Experimental results

As measured, Cr7C3 (P31c, hexagonal, incongruent) is found to have a melting point of 1780 °C.

HgBr2 (rhombic) was studied experimentally, and its melting point equals 236 °C.

As measured, TaB2 (P6/mmm, AlB2 type, approximate) is found to have a melting point of 3200 °C.

As measured, BaTiO3 (approximate, stoichiometric) is found to have a melting point of 1620 °C.

As measured, K3AlF6 is found to have a melting point of 1025 °C.

SnAs2SeS3 (incongruent) was studied experimentally, and its melting point equals 325 °C.

SbBr3 was studied experimentally, and its melting point equals 97 °C.

Bi (α) was studied experimentally, and its melting point equals 271.3 °C.